formula	magnetic order (measured)
Er (conical, below 20 K)	ferromagnetic
MnCO3 (rhodochrosite, canted, weak ferromagnetism)	antiferromagnetic
NiFe2O4 (spinel)	ferrimagnetic
FeNb3S6 (P6322, coexisting stripe and zigzag phases)	antiferromagnetic
Y0.75La0.25TiO3	ferromagnetic
Mn2VAl (Fm-3m, L21)	ferrimagnetic
NdCr3(BO3)4 (easy-plane magnetic structure)	antiferromagnetic
LiFeO2 (γ)	antiferromagnetic